Laboratory data

compound & method & resistivity [μΩ cm] \\
\hline
Mo (293 K) & experiment & 5.2 \\
AuCu3 (ordered, slow cooled from 400 C, before irradiation) & experiment & 4.6 \\
Mg (P63/mmc, hcp, along c, 293 K) & experiment & 3.9 \\
Mg (at standard temperature, along c) & experiment & 3.8 \\
Zn (100 K) & experiment & 1.6 \\
LaSi2 (298 K) & experiment & 274 \\
Ag0.829Al0.171 (4.92 wt% Al, homogeneous solid solution, 273 K) & experiment & 23 \\
Ta0.995O0.005 (oxygen in solution in Ta, from smoothed data, 273 K) & experiment & 17 \\
Cu0.7561Au0.2439 (350 K) & experiment & 12 \\
Th (Fm-3m, α, fcc, 298 K) & experiment & 16 \\
LaB6 (approximate, read from figure, 1000 K) & experiment & 41 \\
Cu (220 K) & experiment & 1.2 \\
Fe (293 K) & experiment & 9.8 \\
Ni50Zr50 (amorphous, metallic glass) & experiment & 184 \\
W2C (2273 K) & experiment & 125 \\
U (polycrystal, α, orthorhombic, 295 K) & experiment & 25 \\
W2B (tetragonal) & experiment & 21 \\
W (Im-3m, bcc, 296 K) & experiment & 5.3 \\
Cu0.994Pd0.006 (99 wt% Cu, 400 K) & experiment & 2.9 \\
Ta (Im-3m, bcc, 2273 K) & experiment & 87 \\
Be (99.99 wt% pure, in the basal plane, 190 K) & experiment & 1 \\
Sn (at normal temperature, along c) & experiment & 13 \\
UPt3 (along c, 300 K) & experiment & 130 \\
Zn (printed as electrical conductivity, 293 K) & experiment & 5.7 \\
Y & experiment & 60 \\
Ag0.930Pt0.070 (polycrystal, annealed) & experiment & 6 \\
Au (electrical conductivity, 273 K) & experiment & 2 \\
Cu & experiment & 1.7 \\
Pt (293 K) & experiment & 11 \\
Fe0.942Si0.058 (3Si-Fe wt%) & experiment & 50 \\
Ca (ideal, residual resistivity subtracted, 273 K) & experiment & 3.1 \\
Au (residual resistivity subtracted, 150 K) & experiment & 1 \\